- Fe (Im-3m, α (bcc), for N): activation energy of diffusion (experimental) 76 kJ/mol
- ZrSiO4 (zircon, dry, parallel and normal to c, for O, 1373 to 1773 K): activation energy of diffusion (experimental) 448.3 kJ/mol
- Fe (γ, for Cr): activation energy of diffusion (experimental) 268 kJ/mol
- Ti (hcp, for C): activation energy of diffusion (experimental) 182 kJ/mol
- MoO3 (for C, 573 to 723 K): activation energy of diffusion (experimental) 88.76 kJ/mol
- Na (polycrystal, for Sn, 316 to 363 K): activation energy of diffusion (experimental) 43.92 kJ/mol
- Ag2Te (α, for Ag, 428 to 678 K): activation energy of diffusion (experimental) 11.1 kJ/mol
- Fe (chemical diffusion, at 0% Cr, for Cr, 1044 to 1124 K): activation energy of diffusion (experimental) 299.3 kJ/mol
- UO2 (volume diffusion, low implantation dose, for Cs): activation energy of diffusion (experimental) 418 kJ/mol
- Ti (α, N concentration range varies with temperature, for N, 1173 to 1843 K): activation energy of diffusion (experimental) 176.9 kJ/mol
- Mn0.097Ti0.903 (polycrystal, for Ti, 1133 to 1723 K): activation energy of diffusion (experimental) 171.2 kJ/mol
- Fe (polycrystal, δ, for Fe): activation energy of diffusion (experimental) 258.3 kJ/mol
- Pt (dilute, for Au): activation energy of diffusion (experimental) 252 kJ/mol
- Fe (α (bcc), interstitial diffusion, for C): activation energy of diffusion (experimental) 84 kJ/mol
- Ti (for Fe, 1273 to 1473 K): activation energy of diffusion (experimental) 131 kJ/mol
- Ag (for Sn): activation energy of diffusion (experimental) 164 kJ/mol
- Al (0.085-0.17 at.% Cu, for Cu, 730 to 840 K): activation energy of diffusion (experimental) 137 kJ/mol
- H2S (I, translational self-diffusion of molecules, for H2S): activation energy of diffusion (experimental) 30.5 kJ/mol
- Ti3Ge0.5Si0.5C2 (Si-Ge interdiffusion coefficient at Matano composition, for Si-Ge, 1473 to 1773 K): activation energy of diffusion (experimental) 350 kJ/mol
- Co0.543Ga0.457 (polycrystal, for Co, 1250 to 1340 K): activation energy of diffusion (experimental) 305.9 kJ/mol
- Tl (P63/mmc, hcp, self-diffusion, for Tl, in the basal plane): activation energy of diffusion (experimental) 95.5 kJ/mol
- Ag0.983Sn0.017 (for Sn, 893 to 1073 K): activation energy of diffusion (experimental) 156.8 kJ/mol
- Pb (for Na, 522 to 586 K): activation energy of diffusion (experimental) 118.5 kJ/mol
- Al0.99Ag0.01 (chemical interdiffusion coefficient, for Ag, 773 to 868 K): activation energy of diffusion (experimental) 123.5 kJ/mol
- Ni (below 631 K, for H): activation energy of diffusion (experimental) 39.4 kJ/mol
- Nb0.9Cr0.1 (interdiffusion, for Cr-Nb, 1373 to 1897 K): activation energy of diffusion (experimental) 385.2 kJ/mol
- Fe (α, for N): activation energy of diffusion (experimental) 78.73 kJ/mol
- Zr (β, bcc, high-temperature term of two-exponential fit, for Zr): activation energy of diffusion (experimental) 273 kJ/mol
- Al0.49Co0.51 (polycrystal, for Co, 1373 to 1573 K): activation energy of diffusion (experimental) 427.1 kJ/mol
- Ti0.926Co0.074 (for Ti, 1073 to 1723 K): activation energy of diffusion (experimental) 173.8 kJ/mol
- Zr (α, chemical diffusion, 0.115 at.% Pu, for Pu, 973 to 1073 K): activation energy of diffusion (experimental) 226.1 kJ/mol
- Mg (for Sb, in the basal plane, 781 to 896 K): activation energy of diffusion (experimental) 138.2 kJ/mol